{"formula": "Ba6Ca6Mg(CO3)13 (benstonite)", "source": "experimental", "density [g/cm³]": 3.6}
{"formula": "Cr3S4 (C2/m, brezinaite, calculated from X-ray cell)", "source": "experimental", "density [g/cm³]": 4.1}
{"formula": "CaCl2", "source": "experimental", "density [g/cm³]": 2.1}
{"formula": "NaPF6 (Fm-3m, cubic)", "source": "experimental", "density [g/cm³]": 2.5}
{"formula": "TlMnBr3 (Pnma, NH4CdCl3 type, 298 K)", "source": "experimental", "density [g/cm³]": 5.7}
{"formula": "MoF6 (orthorhombic, 237 K)", "source": "experimental", "density [g/cm³]": 3.3}
{"formula": "Cu1.47Mo3S4 (R-3, CoMo3S4 type, 298 K)", "source": "experimental", "density [g/cm³]": 6}
{"formula": "Be4Si2O7(OH)2 (Cmc21, bertrandite)", "source": "experimental", "density [g/cm³]": 2.6}